Fe3(PO4)2(H2O)4 (ludlamite, P21/a setting) by measurement -> monoclinic angle β 100.7 °